{"formula": "BaCl2 (beta)", "source": "measured", "heat of fusion [kcal/mol]": 3.82}
{"formula": "Pb2SiO4", "source": "measured", "heat of fusion [kcal/mol]": 12.8}
{"formula": "Sn (β)", "source": "measured", "heat of fusion [kcal/mol]": 1.71}
{"formula": "Li (I)", "source": "measured", "heat of fusion [kcal/mol]": 0.723}
{"formula": "Ba(OH)2", "source": "measured", "heat of fusion [kcal/mol]": 3.4}
{"formula": "Mn5Si3", "source": "measured", "heat of fusion [kcal/mol]": 41.4}
{"formula": "Mg(NO3)2(H2O)6", "source": "measured", "heat of fusion [kcal/mol]": 9.7}
{"formula": "NaI", "source": "measured", "heat of fusion [kcal/mol]": 5.2}